[experimental] CaF2 (derived from measured exchange-reaction enthalpy and tabulated formation enthalpies of MgO, CaO, MgF2, 298 K): formation enthalpy = -294.3 kcal/mol
[experimental] U4O9 (α, cubic, 298 K): formation enthalpy = -1078 kcal/mol
[experimental] LiClO4 (298 K): formation enthalpy = -91 kcal/mol
[experimental] PbS (precipitated): formation enthalpy = -22 kcal/mol
[experimental] NbBe2 (298 K): formation enthalpy = -14.6 kcal/mol
[experimental] WC (hexagonal): formation enthalpy = -9.1 kcal/mol
[experimental] ThC (298 K): formation enthalpy = -29.6 kcal/mol
[experimental] W2C (hexagonal densely packed): formation enthalpy = -7.9 kcal/mol
[experimental] AuSn (298 K): formation enthalpy = -7.28 kcal/mol
[experimental] V2O3: formation enthalpy = -299 kcal/mol
[experimental] Li2SiO3 (298 K): formation enthalpy = -390 kcal/mol
[experimental] PtBr4 (298 K): formation enthalpy = -41.3 kcal/mol
[experimental] PBr5 (relative to white phosphorus, 298 K): formation enthalpy = -60.6 kcal/mol
[experimental] DyCl3 (γ, 298 K): formation enthalpy = -234.5 kcal/mol
[experimental] Al2(SO4)3(H2O)18 (298 K): formation enthalpy = -2120 kcal/mol
[experimental] AsI3: formation enthalpy = -14 kcal/mol